In the laboratory, CaTiSiO5 (titanite, 2 longest of 6 bonds, for Ti-O) shows a bond length of 2.02 Å. According to lab measurements, LiF (Fm-3m, rock-salt, for Li-F, 298 K) has a bond length of 2.02 Å. In the laboratory, (ClS)2N(MoCl5(NSCl)) (P21/c, in cation, N(2)-S(2), for N-S) shows a bond length of 1.55 Å. In the laboratory, V (Im-3m, bcc, for V-V, 298 K) shows a bond length of 2.618 Å. According to lab measurements, FeO (Fm-3m, NaCl type, for Fe-O) has a bond length of 2.14 Å. According to lab measurements, Hg (solid, for Hg-Hg) has a bond length of 3.005 Å. According to lab measurements, NaB3O5 (β, 7-coordinate Na site, for Na-O) has a bond length of 2.57 Å. In the laboratory, XeFSb2F11 (terminal bond in XeF+, for Xe-F) shows a bond length of 1.84 Å. In the laboratory, La (Fm-3m, cubic closest packed (A1), for La-La) shows a bond length of 3.754 Å. According to lab measurements, Fe (for Fe-Fe) has a bond length of 2.48 Å. In the laboratory, LiH3(SeO3)2 (Pc, Se(1)-O(5), for Se-O, 298 K) shows a bond length of 1.72 Å. In the laboratory, KAu(NO3)4 (P21/c, shortest of two distinct Au-O distances, for Au-O) shows a bond length of 1.987 Å. In the laboratory, AlAs (for Al-As) shows a bond length of 2.43 Å. In the laboratory, NH4I3 (shorter bond of asymmetric I3- anion, for I-I) shows a bond length of 2.82 Å. In the laboratory, In (distorted ccp, for In-In) shows a bond length of 3.25 Å. According to lab measurements, MnP4 (triclinic 2-layer (2L), average, P atoms with three P neighbours, for P-P) has a bond length of 2.239 Å. According to lab measurements, La1.85Sr0.15CuO4 (longer Cu-O bond, for Cu-O) has a bond length of 2.4 Å. According to lab measurements, Si2N2O (Cmc21, orthorhombic, middle of three Si-N bonds, for Si-N) has a bond length of 1.71 Å. In the laboratory, UGa5Co (P4/mmm, HoGa5Co type, for Co-Ga) shows a bond length of 2.4801 Å. According to lab measurements, Ca2ZnN2 (I4/mmm, powder, for Zn-N) has a bond length of 1.842 Å. According to lab measurements, ZnSO4(H2O) (shortest metal-oxygen distance in octahedron, for Zn-O) has a bond length of 2.05 Å. According to lab measurements, NaNO3 (R-3c, calcite structure, for Na-O) has a bond length of 2.4 Å. In the laboratory, SbCl5(POCl3) (molecular adduct crystal, for Sb-O) shows a bond length of 2.17 Å. According to lab measurements, Cr3Ru (Pm-3n, A15, for Cr-Cr) has a bond length of 2.34 Å. According to lab measurements, Ca2Mg5Si8O22(OH)2 (tremolite, mean, tetrahedral T1 site, for Si-O) has a bond length of 1.62 Å. According to lab measurements, LiCdBO3 (P-6, hexagonal, for B-O) has a bond length of 1.39 Å. According to lab measurements, RbAl(SO4)2(H2O)12 (6-coordinate Rb, to water oxygen, for Rb-O) has a bond length of 3.07 Å. In the laboratory, Os (hcp, average of the two near-neighbour distances, for Os-Os, 298 K) shows a bond length of 2.7 Å. In the laboratory, PCl5 (average in PCl4+ tetrahedra, for P-Cl) shows a bond length of 1.98 Å. In the laboratory, C60 (fcc, average over C-C bonds, for C-C) shows a bond length of 1.44 Å. According to lab measurements, NiP (NiP type (oP16), for Ni-Ni) has a bond length of 2.53 Å. In the laboratory, N2H5BF4 (C2/c, to F(4) site, for B-F) shows a bond length of 1.339 Å.